Measured properties

composition, source, superconducting temperature [K]
"Tl2Ca2Ba2Cu3O10 (2223, pseudo-tetragonal, onset, oxygen content 10+delta)", experimental, 120
"HgBa2CaCu2O6 (Hg-1212, as grown, oxygen content 6+delta)", experimental, 120
Ca2Al3Si4, experimental, 6.4
Mo4Re2Te8, experimental, 3.5
Ru (hcp), experimental, 0.48
"Pd2ZrIn (polycrystal, Heusler, resistive midpoint)", experimental, 3.1
KV3Sb5 (P6/mmm), experimental, 0.93
"Fe3Re2 (P42/mnm, D8_b, σ-phase)", experimental, 6.6
FeSe (onset), experimental, 12
"HoFeAsO0.9F0.1 (P4/nmm, ZrCuSiAs type, F content approximate)", experimental, 36
"Nb0.552N0.448 (44.8 at.% N, nitrided layer on Nb rod)", experimental, 13
"RuSr2Gd1.4Ce0.6Cu2O10 (ceramic, Ru1222, zero resistance, annealed in flowing O2)", experimental, 27